Measured properties

Sb2S3 (amorphous, at 633 nm) | measured | refractive index 3.148
ThO2 (at 589.3 nm) | measured | refractive index 2.105
InF3 (at 589 nm, only one index listed) | measured | refractive index 1.453
KIO2F2 (at 1064 nm, least principal value) | measured | refractive index 1.554